According to lab measurements, NaCl (4 K) has an elastic constant C44 of 13 GPa.
According to lab measurements, Zn (hexagonal close-packed, shear modulus in slip system, equal to 1/s44) has an elastic constant C44 of 40 GPa.
In the laboratory, SrF2 (cubic, 300 K) shows an elastic constant C44 of 31 GPa.
According to lab measurements, PbSe (Fm-3m, rock salt, 298 K) has an elastic constant C44 of 16 GPa.
According to lab measurements, Pb0.5Sn0.5Te has an elastic constant C44 of 13 GPa.
According to lab measurements, In (bct, 300 K) has an elastic constant C44 of 6.5 GPa.
In the laboratory, Ti0.706V0.294 (Im-3m, β (bcc)) shows an elastic constant C44 of 40 GPa.
In the laboratory, Hf (hexagonal, 293 K) shows an elastic constant C44 of 56 GPa.
According to lab measurements, LiBr (Fm-3m, NaCl type, 300 K) has an elastic constant C44 of 19 GPa.
In the laboratory, C (Fd-3m, diamond, 293 K) shows an elastic constant C44 of 577 GPa.
According to lab measurements, RbBr has an elastic constant C44 of 3.8 GPa.
In the laboratory, EuF2 (Fm-3m, fluorite, 77 K) shows an elastic constant C44 of 32 GPa.
According to lab measurements, Be (75 K) has an elastic constant C44 of 166 GPa.
In the laboratory, (Mg0.91Fe0.09)2SiO4 (Fd-3m, ringwoodite, 298 K) shows an elastic constant C44 of 130 GPa.